Experimental results

compound, source, core-level binding energy [eV]
"CdS (P63mc, film, wurtzite, 2p3/2, for S)", measured, 162
"SnF2 (3d5/2, C 1s read at 285.7 eV, for Sn)", measured, 487.2
"V (3s, for V)", measured, 66.3
"TiO2 (amorphous, film, 2p1/2, hydrated surface film on NiTi, for Ti)", measured, 464.85
"KI (5s, relative to conduction band bottom, for I)", measured, 17.2
"Ta2O5 (amorphous, film, 4f7/2, as deposited, C 1s at 285.0 eV, for Ta)", measured, 26.6
"K2NaPdF6 (3d3/2, for Pd)", measured, 343.7
"Y2O3 (film, O 1s, Y-O bond component, C 1s reference at 285 eV, for O)", measured, 529
"K (3p1/2, relative to Fermi level, for K)", measured, 18.3
"Ta2O5 (film, 4f5/2, for Ta)", measured, 28.7
"Au (4f7/2, bulk atoms, for Au)", measured, 84
"Mg (2p1/2, relative to vacuum level (work function added), for Mg)", measured, 53.2
"Co3O4 (1s, lattice oxygen, C 1s at 284.3 eV, for O)", measured, 529.57
"ZnS (F-43m, powder, sphalerite, 2p3/2, purified natural mineral, for S)", measured, 161.6
"CdO (3d5/2, standard, for Cd)", measured, 405.2
"S (L2 (2p1/2), for S)", measured, 165
"NiO (powder, Ni 2p3/2, lower-energy peak of multiplet, unmilled powder, for Ni)", measured, 853.8
"Li2Si2O5 (polycrystal, orthorhombic, O 1s, non-bridging oxygen, recovered after crystallization at 4 GPa, for O)", measured, 529.44
"(Ta2O5)0.85(TiO2)0.15 (film, 4f5/2, for Ta)", measured, 28
"MoS2 (3d3/2, referenced to adventitious C 1s 285.0 eV, for Mo)", measured, 232.8
"Pd (4s, for Pd)", measured, 87.6
"Te (N1 (4s), for Te)", measured, 168
"CeO2 (powder, 3d5/2, for Ce)", measured, 882.06
"Sb (3p1/2, for Sb)", measured, 812
"Cu (3p1/2, for Cu)", measured, 77.1
"I (3s, from valence band top, for I)", measured, 1072
"Li2CO3 (film, 1s, component of mixed surface layer on Li, LiFSI electrolyte, for C)", measured, 289.8
"Al2O3 (γ, 2p, C 1s at 284.8 eV, for Al)", measured, 73.9
"MgO (Mg 2p, for Mg)", measured, 49.4
"Cu (2p3/2, for Cu)", measured, 932.2
"CaCO3 (1s, for O)", measured, 531.4
"Y (3s, for Y)", measured, 395